Reported measurements

According to lab measurements, Mg2Ge (Fm-3m, antifluorite, p-type) has a spin-orbit splitting of the valence band of 0.2 eV.
In the laboratory, AgGaSe2 (I-42d, chalcopyrite, from interband transitions, quasi-cubic model, 77 K) shows a spin-orbit splitting of the valence band of 0.31 eV.
According to lab measurements, AgGaTe2 (I-42d, chalcopyrite, from interband transitions, quasi-cubic model, 77 K) has a spin-orbit splitting of the valence band of 0.84 eV.
In the laboratory, Ge (approximate value) shows a spin-orbit splitting of the valence band of 0.3 eV.
In the laboratory, Kr (solid, 4.2 K) shows a spin-orbit splitting of the valence band of 0.64 eV.
According to lab measurements, ZnSnAs2 (I-42d, chalcopyrite, from observed transition splittings, crystal field separated) has a spin-orbit splitting of the valence band of 0.34 eV.
In the laboratory, Si (Fd-3m, diamond, 10 K) shows a spin-orbit splitting of the valence band of 0.045 eV.
According to lab measurements, GaAs (p-type) has a spin-orbit splitting of the valence band of 0.33 eV.